Laboratory data

RbF | experimental | melting point 772 °C